Values from experiment

Cu6Hg0.973SiS5.973 (cubic) by measurement -> unit cell a = 9.894 Å
Pb(UO2)2(PO4)2(H2O)2 (przhevalskite, tetragonal, synthetic material) by measurement -> unit cell a = 7.24 Å, c = 18.22 Å
Yb0.5Fe2Co2Sb12 (filled skutterudite) by measurement -> unit cell a = 9.086 Å
Si3N4 (hexagonal) by measurement -> unit cell a = 7.603 Å, c = 2.909 Å
Th2NOSb (I4/mmm, (Na0.25Bi0.75)2O2Cl type, oxygen saturated) by measurement -> unit cell a = 4.041 Å, c = 12.84 Å
Mg(NH2)2 (I41/acd) by measurement -> unit cell a = 10.37 Å, c = 20.15 Å
MgTiO3 (R-3, geikielite, ilmenite type, 299 K) by measurement -> unit cell a = 5.054 Å, c = 13.898 Å
Tl2Ba2Ca2Cu3O10 by measurement -> unit cell a = 3.85 Å, c = 35.6 Å
Ba10(AsO4)6F2 (apatite) by measurement -> unit cell a = 10.41 Å, c = 7.83 Å
LuCu2Si2 (I4/mmm, powder, ThCr2Si2 type, 300 K) by measurement -> unit cell a = 3.907 Å, c = 9.995 Å
OsSe2 (pyrite type) by measurement -> unit cell a = 5.945 Å
CaSO4 (P6222, γ (soluble anhydrite)) by measurement -> unit cell a = 6.99 Å, c = 6.34 Å
Al2S3 (α, wurtzite (ordered)) by measurement -> unit cell a = 6.423 Å, c = 17.83 Å
Pr6WO12 (cubic) by measurement -> unit cell a = 11 Å
Fe4V4O16(H2O)5 (fervanite) by measurement -> unit cell a = 9.02 Å, c = 6.65 Å
Cu4ZnGe2Se7 (monoclinic) by measurement -> unit cell a = 12.344 Å, b = 5.62 Å, c = 8.79 Å